BN (E-BN) was studied experimentally, and its density equals 2.5 g/cm³. B2O3 (amorphous, glass) was studied experimentally, and its density equals 1.8 g/cm³. As measured, Sc (hexagonal close packed, 298 K) is found to have a density of 2.989 g/cm³. CdCr2S4 (Fd-3m, spinel, experimental density) was studied experimentally, and its density equals 4.23 g/cm³. As measured, NiSO4(H2O)6 is found to have a density of 2.07 g/cm³. As measured, Cd(Hg2)2Hg3O4(CrO4)2 (P-1, X-ray density, 298 K) is found to have a density of 8.25 g/cm³. As measured, HoN (cubic) is found to have a density of 10.26 g/cm³. As measured, Ag2HgI4 (cubic) is found to have a density of 5.9 g/cm³. Na2Ca2(CO3)3 (Amm2, shortite, 293 K) was studied experimentally, and its density equals 2.629 g/cm³. As measured, Se (P21/c, monoclinic α) is found to have a density of 4.44 g/cm³. Mo5SiB2 was studied experimentally, and its density equals 8.8 g/cm³. As measured, C (graphite, whisker, 293 K) is found to have a density of 2.2 g/cm³. As measured, (NH4)4(NO3)2SO4 (orthorhombic) is found to have a density of 1.68 g/cm³. As measured, CdS (Ag-doped scintillator) is found to have a density of 4.8 g/cm³. As measured, BaCdGeS4 (orthorhombic, calculated from X-ray cell) is found to have a density of 4.08 g/cm³. Mg2SiO4 (forsterite, mineral, 0-10 mol% fayalite) was studied experimentally, and its density equals 3.2 g/cm³.